Measured properties

formula & method & superconducting temperature [K] \\
\hline
YRe2 (P63/mmc, C14) & experiment & 1.8 \\
RbCs2C60 (Fm-3m, fcc, cryolite structure) & experiment & 33 \\
CaBaLaCu3O7 (tetragonal, nominal O7) & experiment & 80 \\
FeSe0.5Te0.5 (approximate) & experiment & 14 \\
La0.8Lu0.2 & experiment & 3.4 \\
Tc (hcp) & experiment & 8.22 \\
Cr3Rh (Pm-3n, Cr3Si type) & experiment & 0.06 \\
HgBa2Ca2Cu3O8 (Hg-1223, approximate, typical value) & experiment & 135 \\
Cs0.32WO3 (hexagonal tungsten bronze) & experiment & 1.12 \\
Os (P63/mmc, hcp) & experiment & 0.655 \\
KTl1.5C8 & experiment & 1.31 \\
NbN (Fm-3m, polycrystal, delta, B1 (rock-salt), nitrided foil, N/Nb not measured, transition width 0.4 K) & experiment & 16.28 \\